Measured properties

Ag0.961Al0.039 (294 K) was studied experimentally, and its elastic constant C12 equals 95 GPa.

MgO (1800 K) was studied experimentally, and its elastic constant C12 equals 95 GPa.

As measured, Ge is found to have an elastic constant C12 of 51 GPa.

As measured, TiN (film, cubic single-crystal film) is found to have an elastic constant C12 of 165 GPa.

MnO (manganosite, 298 K) was studied experimentally, and its elastic constant C12 equals 115 GPa.

PbMoO4 (wulfenite, 298 K) was studied experimentally, and its elastic constant C12 equals 68 GPa.

As measured, KCl (500 K) is found to have an elastic constant C12 of 7.2 GPa.

As measured, Rb (Im-3m, bcc, 298 K) is found to have an elastic constant C12 of 2.1 GPa.